Values from experiment

P (black, 298 K) | experimental | density 2.62 g/cm³
TeO2 (amorphous, vitreous) | experimental | density 5.1 g/cm³